- As (293 K): heat capacity (experimental) 26.2 J/(mol K)
- ZnCl2 (298 K): heat capacity (experimental) 71.3 J/(mol K)